Laboratory data

Fe (at 0 K) by measurement -> spin-wave stiffness 280 meV Å²
Fe (monolayer, one atomic layer on W(110), along Gamma-H, for Fe, 120 K) by measurement -> spin-wave stiffness 74 meV Å²
Co2MnSi (Heusler, 298 K) by measurement -> spin-wave stiffness 580 meV Å²
Fe0.405Co0.595Ti by measurement -> spin-wave stiffness 42 meV Å²
Fe0.5Co0.5Ti by measurement -> spin-wave stiffness 94 meV Å²
CoS2 (Pa-3, pyrite, along [110], 78 K) by measurement -> spin-wave stiffness 116 meV Å²
La0.8Sr0.2MnO3 (perovskite, 14 K) by measurement -> spin-wave stiffness 131 meV Å²
Co75Si15B10 (amorphous) by measurement -> spin-wave stiffness 189 meV Å²
Ni2MnSn (Heusler, average over three directions, 50 K) by measurement -> spin-wave stiffness 140 meV Å²
Fe0.53Ge0.47 (amorphous, film, near 0 K, from Bloch-law slope of magnetisation, 0 K) by measurement -> spin-wave stiffness 54.9 meV Å²
Ni (ground state, T = 0 coefficient D0) by measurement -> spin-wave stiffness 450 meV Å²
Fe0.658Ni0.342 by measurement -> spin-wave stiffness 77 meV Å²
Fe3Sn2 (480 K) by measurement -> spin-wave stiffness 168 meV Å²
Ni (ground state) by measurement -> spin-wave stiffness 550 meV Å²